Reported measurements

## H2O (ice, low-frequency limit, along c, 253 K)
Measured results
static permittivity: 98

## LiNbO3 (rhombohedral, 3m, clamped, along c)
Measured results
static permittivity: 28

## K1.2Li0.8Nb2O6 (unclamped, along a)
Measured results
static permittivity: 309

## PbTe (from infrared measurement, 298 K)
Measured results
static permittivity: 450

## PbSe (Fm-3m, rock salt, 300 K)
Measured results
static permittivity: 230

## BN (film, at 1 kHz, deposited on Cu, 298 K)
Measured results
static permittivity: 5.7

## BaTiO3 (ceramic, poled, clamped (constant strain), in the basal plane, 298 K)
Measured results
static permittivity: 1115

## MgAl2O4 (Fd-3m, ceramic, spinel, at 1 MHz)
Measured results
static permittivity: 8.3

## Zn2P2O7 (ceramic, α, microwave frequency)
Measured results
static permittivity: 7.5

## K0.5Na0.5NbO3 (doped with 1% Ba)
Measured results
static permittivity: 580

## InSb (77 K)
Measured results
static permittivity: 17.9

## CdSe (hexagonal, point group 6mm, clamped, along c)
Measured results
static permittivity: 10.2

## Gd2(MoO4)3 (constant stress, 298 K)
Measured results
static permittivity: 10

## SiC (low frequency; cubic and hexagonal gave similar results)
Measured results
static permittivity: 10.2

## Bi12GeO20
Measured results
static permittivity: 38.6

## Ba3CuNb2O9 (ceramic, tetragonal, approximate, 298 K)
Measured results
static permittivity: 50

## PbTiO3 (298 K)
Measured results
static permittivity: 350

## TlCl (at 1-100 kHz, 293 K)
Measured results
static permittivity: 32.2

## BaTiO3 (ceramic, poled, parallel to poling axis, unclamped, typical value)
Measured results
static permittivity: 1700

## Al2O3
Measured results
static permittivity: 9.3

## LiNbO3 (unclamped, congruent, 2.5 mol% ZrO2, along c, 298 K)
Measured results
static permittivity: 36

## AlN (P63mc, film, wurtzite, polycrystalline thin film)
Measured results
static permittivity: 10.22

## Al2O3 (film, at 1 MHz, ALD film)
Measured results
static permittivity: 7.9

## SiO2 (amorphous, film, epitaxial-process deposited oxide, at 1 MHz)
Measured results
static permittivity: 3.54